Experimental results

## Ca2Ce4(CO3)6F4 (B2S2)
Lab-measured results
unit cell: a = 7.14 Å

## Pb3AgMnSb5S12 (uchucchacuaite)
Lab-measured results
unit cell: a = 12.67 Å, b = 19.32 Å, c = 4.38 Å

## Mo2B (tetragonal)
Lab-measured results
unit cell: a = 5.54 Å, c = 4.74 Å

## TiCo2 (TiCo2(h), hexagonal)
Lab-measured results
unit cell: a = 4.72 Å

## PbSO3 (orthorhombic)
Lab-measured results
unit cell: a = 7.903 Å

## Gd0.5Nd0.5Bi3Ti3O12 (I4/mmm)
Lab-measured results
unit cell: a = 3.816 Å, c = 32.82 Å

## Ga6Yb (P4/nbm, Ga6Pu type)
Lab-measured results
unit cell: a = 5.849 Å, c = 7.601 Å

## Sm2Zr2O7
Lab-measured results
unit cell: a = 10.59 Å